Reported measurements

composition, source, diffusion coefficient [cm²/s]
"Fe0.75Al0.25 (for H, 298 K)", measured, 1.45e-09
"LiNbO3 (out-diffusion, from index profile, for Li2O, in the basal plane, 1373 K)", measured, 4.2e-09
"Zn19Ni43Cu38 (fcc, ternary interdiffusion, main coefficient, Cu as solvent, solvent-fixed frame, for Zn, 1048 K)", measured, 5.1e-11
"SrTiO3 (chemical diffusion coefficient of oxygen vacancies, nominally undoped, acceptors 1.1e18 cm-3, for O, 1123 K)", measured, 9.8e-05
"Pr2NiO4 (Ruddlesden-Popper, tracer diffusion coefficient D*, for O, 1073 K)", measured, 1.2e-07
"Si (for As, 1473 K)", measured, 2.7e-13
"Fe (from gaseous carburizing agent, for C, 1273 K)", measured, 2e-07
"Cu0.848Zn0.152 (α, partial (intrinsic) coefficient from interdiffusion with markers, for Cu, 1128 K)", measured, 7.7e-10
"Si (for C, 1429 K)", measured, 1e-10
"Pd (for H, 623 K)", measured, 6.8e-05
"Fe (γ, interstitial, for H, 1273 K)", measured, 0.00019
"LiMn2O4 (spinel, chemical diffusion, partly delithiated electrode at 4.05 V, for Li)", measured, 2.7e-11
"Ge (for Al, 1023 K)", measured, 1.5e-14
"Fe (Im-3m, α, dilute solid solution, for B, 1073 K)", measured, 2.3e-07
"Ni81P19 (amorphous, apparent, charging current 2.5 mA/cm2, for H, 298 K)", measured, 7.9e-11
"Ag (dilute, for Pd, 1123 K)", measured, 1e-10